## NiMn (face-centred tetragonal)
Experimental results
magnetic order: antiferromagnetic

## TbSb (Fm-3m, type II, moments parallel to k)
Experimental results
magnetic order: antiferromagnetic

## La0.75Ca0.25MnO3
Experimental results
magnetic order: ferromagnetic

## NiF2 (canted sublattices, weak ferromagnetism)
Experimental results
magnetic order: antiferromagnetic

## EuTi0.9Nb0.1O3 (film)
Experimental results
magnetic order: ferromagnetic

## LaCrO3 (Pnma, orthorhombic, G-type)
Experimental results
magnetic order: antiferromagnetic

## ErRh4B4 (below lower critical temperature, normal state)
Experimental results
magnetic order: ferromagnetic

## ErRh4B4 (in the basal plane)
Experimental results
magnetic order: ferromagnetic

## DyMn2O5
Experimental results
magnetic order: antiferromagnetic

## GdRhPb (P-62m, ZrNiAl type)
Experimental results
magnetic order: antiferromagnetic

## YBa2Cu3O6 (tetragonal)
Experimental results
magnetic order: antiferromagnetic

## MnS2 (cubic)
Experimental results
magnetic order: antiferromagnetic